Values from experiment

| formula | linear thermal expansion coefficient [10⁻⁶/K], lab-measured |
|---|---|
| Mg2Al4Si5O18 (polycrystal, cordierite, 298 to 973 K) | 2.6 |
| Be (hcp) | 11 |
| NaClO3 (376 K) | 50 |
| Al2O3 (973 K) | 8.8 |
| Zr0.944Y0.056O1.972 (ceramic, tetragonal, 2.9 mol% Y2O3 stabilised (Y-TZP)) | 11 |
| Ta (mean coefficient, 278 K) | 6.1 |
| Ni (LIGA electrodeposited, 400 um thick, 296 K) | 14 |
| GaAs (film, normal to film, strained by Si(001) substrate, along [001], 293 to 723 K) | 8.9 |
| AlN (hexagonal, 298 to 1273 K) | 6 |
| TiO2 (ceramic) | 9.4 |
| SiC | 4.5 |
| CoFe2O4 (298 to 1073 K) | 12 |